LuAlO3 (perovskite, approximate literature average, along b) by measurement -> linear thermal expansion coefficient 10 10⁻⁶/K
KI (300 K) by measurement -> linear thermal expansion coefficient 40 10⁻⁶/K
SiC (β, whisker, supplier's data) by measurement -> linear thermal expansion coefficient 4.7 10⁻⁶/K
U (α, mean over α stability range, along a) by measurement -> linear thermal expansion coefficient 36.1 10⁻⁶/K
C (Fd-3m, film, diamond, polycrystalline film, low non-diamond carbon, 1023 K) by measurement -> linear thermal expansion coefficient 4.45 10⁻⁶/K
Ca2MnO3.8F0.2 (I4/mmm, powder, K2NiF4 type, mean below 500 C, where c has its minimum, along c) by measurement -> linear thermal expansion coefficient -10.3 10⁻⁶/K
Zr (along c, 673 K) by measurement -> linear thermal expansion coefficient 11.72 10⁻⁶/K
SiO2 (tridymite, strongly stacking-disordered tridymite M, untreated, mean over axes, 773 to 873 K) by measurement -> linear thermal expansion coefficient -35 10⁻⁶/K
Ti (273 to 373 K) by measurement -> linear thermal expansion coefficient 8.3 10⁻⁶/K
Ti3SiC2 by measurement -> linear thermal expansion coefficient 10 10⁻⁶/K
Mg (99.8% purity, 293 K) by measurement -> linear thermal expansion coefficient 25.2 10⁻⁶/K
Bi4Ti3O12 (approximate, along b) by measurement -> linear thermal expansion coefficient 11 10⁻⁶/K
Nb0.985Re0.015 (provisional smoothed values, annealed, 1000 K) by measurement -> linear thermal expansion coefficient 8.3 10⁻⁶/K
BeO (ceramic, 298 to 1173 K) by measurement -> linear thermal expansion coefficient 8.7 10⁻⁶/K
Cr2Mo3O12 (orthorhombic, along a, 773 to 1073 K) by measurement -> linear thermal expansion coefficient -0.5 10⁻⁶/K
SiO2 (amorphous, vitreous, 298 to 773 K) by measurement -> linear thermal expansion coefficient 0.527 10⁻⁶/K
ZrO2 (monoclinic, 298 to 1353 K) by measurement -> linear thermal expansion coefficient 8 10⁻⁶/K
Ag2S (P21/c, acanthite, bulk, 298 K) by measurement -> linear thermal expansion coefficient 16.8 10⁻⁶/K
LiF (293 K) by measurement -> linear thermal expansion coefficient 32 10⁻⁶/K
Ta (273 to 373 K) by measurement -> linear thermal expansion coefficient 6.43 10⁻⁶/K
Zr (P63/mmc, α, hcp (A3), Hf content below 0.01%, along c, 873 K) by measurement -> linear thermal expansion coefficient 14.5 10⁻⁶/K
Mn0.110Ag0.890 (293 K) by measurement -> linear thermal expansion coefficient 18.03 10⁻⁶/K
AlPO4 (AlPO-18, AEI-type, along c, 105 to 455 K) by measurement -> linear thermal expansion coefficient -7.32 10⁻⁶/K
Pu (δ′, average over axes, 738 to 758 K) by measurement -> linear thermal expansion coefficient -16 10⁻⁶/K